compound & method & zone-centre TO phonon [cm⁻¹] \\
\hline
GaN (P63mc, film, wurtzite, A1, 1 um layer on sapphire, 298 K) & experiment & 534 \\
ZnTe (zincblende) & experiment & 177 \\
SrO & experiment & 227 \\
CsCl (table mostly at 300 K) & experiment & 101 \\
CsI (Pm-3m, CsCl type) & experiment & 62 \\
CdSe0.5Te0.5 (P63mc, wurtzite, CdSe-like mode, average of A1 and E1, 300 K) & experiment & 171 \\
ZnO (P63mc, wurtzite, A1, bulk sample) & experiment & 380 \\
ZnO (P63mc, wurtzite, A1) & experiment & 385 \\
LiCl (Fm-3m, film, NaCl structure, 298 K) & experiment & 203 \\
GaSb (F-43m, zincblende) & experiment & 230 \\
InP (F-43m, zincblende, 300 K) & experiment & 304 \\
InAs & experiment & 219 \\
CaO (Fm-3m, NaCl type) & experiment & 295 \\
SrF2 (Fm-3m, fluorite, 298 K) & experiment & 217 \\
Al0.44Ga0.56As (GaAs-like mode) & experiment & 263 \\
CaO & experiment & 300 \\
AlAs (298 K) & experiment & 360 \\
CdTe (300 K) & experiment & 141 \\
KF (Fm-3m, film, NaCl structure, 298 K) & experiment & 194 \\
CdS (A1, along c) & experiment & 235 \\
C (Fd-3m, film, diamond, microwave CVD, low methane concentration) & experiment & 1330 \\
GaAs (298 K) & experiment & 267 \\
CdS (P63mc, wurtzite, E1, in the basal plane, 298 K) & experiment & 235 \\
Ge (Fd-3m, diamond structure, Raman line, 300 K) & experiment & 301 \\